Laboratory data

compound, source, unit cell
"ZnAl2S4 (Fd-3m, H1_1 spinel)", measured, a = 9.97 Å
"Ce2SiO4Te (orthorhombic, 153 K)", measured, "a = 6.365 Å, b = 7.281 Å, c = 11.274 Å"
"PbP2O7 (Pa-3, cubic)", measured, a = 24.105 Å
"W (Pm-3n, beta-W type (A15))", measured, a = 5.03 Å
AlN (zincblende), measured, a = 4.38 Å
YAlO3 (GdFeO3 type), measured, "a = 5.33 Å, b = 7.375 Å, c = 5.18 Å"
"Eu (Im-3m, bcc, average of determinations, 298 K)", measured, a = 4.582 Å
Fe7O9 (298 K), measured, "a = 9.696 Å, b = 2.895 Å, c = 11.428 Å"
FeO(OH) (goethite), measured, "a = 4.596 Å, b = 9.957 Å, c = 3.021 Å"
"Mo0.2Re0.8 (I-43m, alpha-Mn type (A12), composition approximate)", measured, a = 9.55 Å
Ce2Fe17N3, measured, "a = 8.73 Å, c = 12.65 Å"
"RbCl (fcc, 300 K)", measured, a = 6.581 Å
"Ni3Al (γ', cP4)", measured, a = 3.57 Å
CdO, measured, a = 4.69 Å
"CuCoO2 (R-3m, CsCl2I type)", measured, a = 2.85 Å
"Ag0.598Zn0.402 (Fm-3m, fcc (A1), solid solution at solubility limit)", measured, a = 4.019 Å